- V3Ga (Pm-3n, A15): superconducting temperature (measured) 15 K
- FeSe (bulk, ambient pressure): superconducting temperature (measured) 8 K
- URu2Si2: superconducting temperature (measured) 0.8 K
- Tl2Sr2CaCu2O8 (zero resistance): superconducting temperature (measured) 28 K
- ErRh4B4 (upper transition of re-entrant superconductor): superconducting temperature (measured) 8.7 K
- NbN0.838 (powder, 45.6 at.% N, nitrided pressed powder): superconducting temperature (measured) 13.68 K
- Ti0.5Mo0.5 (Im-3m, polycrystal, β, quenched from 1100 °C): superconducting temperature (measured) 1.8 K
- Bi2Sr2Ca2Cu3O10 (Fmmm, highest Tc, O10+delta): superconducting temperature (measured) 110 K
- Hf26Nb25Ta25Zr24 (Im-3m): superconducting temperature (measured) 7.6 K
- Hg (α): superconducting temperature (measured) 4.15 K
- YBa2(Cu0.98Ni0.02)4O8 (ceramic, 124 phase, zero resistance, nominal composition): superconducting temperature (measured) 63 K
- Cd (nominal value): superconducting temperature (measured) 0.52 K
- HgBa2Ca2Cu3O8 (P4/mmm, Hg-1223): superconducting temperature (measured) 134 K
- C8KHg: superconducting temperature (measured) 1.94 K
- LaMo6S8 (R-3, Chevrel phase, rhombohedral): superconducting temperature (measured) 7 K
- HgBa2Ca2Cu3O8.30 (Hg1223, onset): superconducting temperature (measured) 134 K
- Nb25Mo5Re35Ru25Rh10 (I-43m, alpha-Mn type): superconducting temperature (measured) 4.66 K
- Sr(Pd0.8Rh0.2)2Ge2 (I4/mmm, polycrystal, ThCr2Si2 type, onset): superconducting temperature (measured) 2.5 K
- Na2Mo6S8 (Chevrel): superconducting temperature (measured) 8.6 K
- Cu1.8Mo6S8 (triclinic, approximate value): superconducting temperature (measured) 11 K
- Hg (β): superconducting temperature (measured) 3.94 K
- YBa2Cu4O8 (Y124, orthorhombic, maximum Tc of the compound): superconducting temperature (measured) 80 K
- UPt3: superconducting temperature (measured) 0.53 K
- Eu(Fe0.89Co0.11)2As2 (onset of resistivity drop, approximate; resistivity reentrant near 17 K): superconducting temperature (measured) 21 K